In the laboratory, Y0.9Er0.1Rh4B4 (for Er) shows an effective paramagnetic moment of 9.8 μB.
According to lab measurements, EuFe4Sb12 (Im-3, polycrystal, filled skutterudite, after subtracting Fe contribution; Eu occupancy not determined, for Eu) has an effective paramagnetic moment of 6.8 μB.